| compound | cohesive energy [kJ/mol], measured |
|---|---|
| Ir (heat of sublimation at 25 C, 298 K) | 669.9 |